Measured properties

Ge (magnetic field along [110], heavy holes) | experimental | hole mass 0.35 m_e
Ge (from low-temperature measurements, light holes) | experimental | hole mass 0.045 m_e
GaSb (heavy holes, 300 K) | experimental | hole mass 0.4 m_e
Ga0.47In0.53As (bulk, lattice matched to InP, heavy holes) | experimental | hole mass 0.47 m_e
GaAs (heavy holes) | experimental | hole mass 0.6 m_e
GaAs (F-43m, zincblende, density-of-states average) | experimental | hole mass 0.47 m_e
GaP (F-43m, sphalerite, near k = 0 along [111], light holes) | experimental | hole mass 0.17 m_e
Si (Fd-3m, diamond, conductivity) | experimental | hole mass 0.38 m_e
GaAs (298 K) | experimental | hole mass 0.5 m_e
SiC (alpha, wurtzite, 300 K) | experimental | hole mass 1 m_e
InAs (cubic, heavy holes) | experimental | hole mass 0.4 m_e
Bi2Te3 (six valleys, band curvature mass, longitudinal, 298 K) | experimental | hole mass 0.207 m_e
Bi2Te3 (band curvature mass, 6 valleys, longitudinal, 298 K) | experimental | hole mass 0.207 m_e
Pb0.8Sn0.2Te (Fm-3m, NaCl type, transverse, 4.2 K) | experimental | hole mass 0.012 m_e
PbTe (Fm-3m, NaCl structure, L-point valley, band-edge mass, longitudinal) | experimental | hole mass 0.28 m_e
GaAs (single effective value) | experimental | hole mass 0.5 m_e
ZnSnAs2 (effective mass from transport measurements) | experimental | hole mass 0.5 m_e
PbTe (low temperature, transverse) | experimental | hole mass 0.028 m_e
TiO2 (I41/amd, anatase) | experimental | hole mass 0.8 m_e
GaSb (approximate) | experimental | hole mass 0.4 m_e
ZnO (P63mc, wurtzite, 298 K) | experimental | hole mass 0.45 m_e
C16.6ICl1.1 (stage 2 graphite intercalation compound, cyclotron mass at Fermi level, in the basal plane) | experimental | hole mass 0.132 m_e
GaSb (along [100]) | experimental | hole mass 0.26 m_e
GaAs (density-of-states, heavy and light bands combined) | experimental | hole mass 0.522 m_e
Si (Fd-3m, diamond) | experimental | hole mass 0.33 m_e
InAs (F-43m, 3e+16 carriers per cm³, zincblende, p-type, light holes, 0 K) | experimental | hole mass 0.025 m_e
CdSe (P63mc, wurtzite, top valence band, in the basal plane) | experimental | hole mass 0.5 m_e
GaSb (F-43m, zincblende, density-of-states, 300 K) | experimental | hole mass 0.4 m_e
GaAs (F-43m, zinc-blende, heavy holes) | experimental | hole mass 0.475 m_e
CdSe (along c) | experimental | hole mass 1.1 m_e
CuInSe2 (I-42d, chalcopyrite, assuming isotropic parabolic bands, heavy holes) | experimental | hole mass 0.71 m_e
ZnSe (cubic, approximate value) | experimental | hole mass 0.75 m_e